composition, source, thermal conductivity [W/(m K)]
"H2O (ice, 273 K)", measured, 2.2